## SnF2 (monoclinic, Cartesian axes 1 along a, 2 along b, 293 K)
Measured results
elastic constant C25: 3.1 GPa

## SiO2 (coesite)
Measured results
elastic constant C25: 3 GPa